Values from experiment

According to lab measurements, Na (200 K) has a thermal conductivity of 142 W/(m K).

According to lab measurements, Ni (773 K) has a thermal conductivity of 58.1 W/(m K).

According to lab measurements, GeTe (cubic, 750 K) has a thermal conductivity of 3.2 W/(m K).

In the laboratory, BeO (1273 K) shows a thermal conductivity of 19.2 W/(m K).

According to lab measurements, TaAl3 has a thermal conductivity of 11.4 W/(m K).

In the laboratory, C (Fd-3m, diamond, high-pressure synthetic) shows a thermal conductivity of 2000 W/(m K).

According to lab measurements, Ag2Sb0.02Te0.98 (polycrystal, n-type, approximate, 410 K) has a thermal conductivity of 0.29 W/(m K).

In the laboratory, Si0.7Ge0.3 (n-type, resistivity 0.85e-5 ohm m, 300 K) shows a thermal conductivity of 4.59 W/(m K).